Reported measurements

formula & method & Young's modulus [GPa] \\
\hline
In0.005PbSe (polycrystal, hot-pressed) & experiment & 65.9 \\
Al2O3 (ceramic, density 3.75 g/cm3, not fully dense) & experiment & 340 \\
Sn (293 K) & experiment & 46.1 \\
C (P63/mmc, graphite, along a) & experiment & 1019 \\
Gd2O3 (porosity 3.47%, 273 K) & experiment & 142 \\
GaAs (F-43m, zincblende, along [100], 300 K) & experiment & 85.5 \\
KAl2(AlSi3O10)(OH)2 (muscovite) & experiment & 172.3 \\
KAl2(AlSi3O10)(OH)2 (mica, basal cleavage) & experiment & 170 \\